Laboratory data

Experiment gives MoF3 (for Mo-F) a bond length of 2.04 Å.
Experiment gives U (for U-U, 298 K) a bond length of 2.76 Å.
Experiments find that ReF4OSbF5 (P21/c, for Re-O) has a bond length of 1.66 Å.
Experiments find that Cu1.8Mo6S8 (R-3, rhombohedral, shortest distance from M atom in site 1, for Cu-S) has a bond length of 2.321 Å.
Experiments find that NaN2H3BH3 (P21/c, for N-N, 298 K) has a bond length of 1.453 Å.
Experiment gives NbOCl2 (within metal-metal bonded pair, for Nb-Nb) a bond length of 3.14 Å.
Experiments find that Sr (Fm-3m, α, ccp, for Sr-Sr, 298 K) has a bond length of 4.29 Å.
Experiment gives CsHSeO4 (mean Se-O to non-hydroxyl oxygen, for Se-O) a bond length of 1.609 Å.